{"formula": "AlN (film, approximate, defective film laser-deposited at 400 C in 0.1 Pa N2, lowered by defect tail absorption, ellipsometry)", "source": "measured", "optical gap [eV]": 4.1}
{"formula": "Sm2O3 (Ia-3, film, C-form, UV absorption edge, 298 K)", "source": "measured", "optical gap [eV]": 4.86}
{"formula": "WO3 (film, crystalline sol-gel film)", "source": "measured", "optical gap [eV]": 3.1}
{"formula": "La0.8Ca0.2Cr0.84Co0.1Mn0.06O3 (direct, UV-vis absorption)", "source": "measured", "optical gap [eV]": 2.4}
{"formula": "CuSeO3 (film, solution-processed film on soda lime glass, UV-Vis Tauc plot)", "source": "measured", "optical gap [eV]": 3.75}
{"formula": "SiC (R3m, 15R, exciton energy gap, 300 K)", "source": "measured", "optical gap [eV]": 2.95}
{"formula": "Cu2O (film, direct, electrodeposited on SnO2-coated glass, Tauc plot)", "source": "measured", "optical gap [eV]": 2.33}
{"formula": "Sb2Se3 (film, deposited at 400 C substrate temperature, transmission and reflection spectra)", "source": "measured", "optical gap [eV]": 1.26}
{"formula": "BiOCl (powder, indirect, diffuse reflectance Tauc plot, 298 K)", "source": "measured", "optical gap [eV]": 3.37}
{"formula": "Ni0.075Mg0.925O (Fm-3m, film, rocksalt, optical transmission)", "source": "measured", "optical gap [eV]": 4.81}
{"formula": "AgBiO3 (diffuse reflectance)", "source": "measured", "optical gap [eV]": 0.8}
{"formula": "Zn0.81Ga0.19O0.81N0.19 (powder, ZnO-GaN solid solution)", "source": "measured", "optical gap [eV]": 2.4}
{"formula": "Si0.68Ge0.32 (amorphous, film, hydrogenated alloy)", "source": "measured", "optical gap [eV]": 1.52}
{"formula": "CdS (powder, direct-gap Tauc plot, UV-Vis diffuse reflectance)", "source": "measured", "optical gap [eV]": 2.16}
{"formula": "CuCl (film, spectrophotometry)", "source": "measured", "optical gap [eV]": 3.02}
{"formula": "LaVO3 (film)", "source": "measured", "optical gap [eV]": 1.08}